Experiment gives GaAs (near band-gap wavelength) a refractive index of 3.65.